Values from experiment

MnWO4 (P2/c, at 589 nm, huebnerite, least principal value) by measurement -> refractive index 2.15